InAs (undoped, low field) | lab-measured | electron mobility 33000 cm²/(V s)